{"formula": "C (heat of atomization from standard state)", "source": "measured", "cohesive energy [kJ/mol]": 717}